Reported measurements

| compound | static permittivity, experimental |
|---|---|
| RbHSO4 (eps22, at 100 kHz, along b, 298 K) | 8 |
| Ba2Ti9O20 (ceramic, at microwave frequency, citrate sol-gel powder) | 37 |
| Ba4.2(Sm0.5Nd0.5)9.2Ti18O54 (ceramic, at 3.4 GHz) | 86 |
| Al2O3 (ceramic, 99.9% Al2O3, at 1 MHz, 298 K) | 9.8 |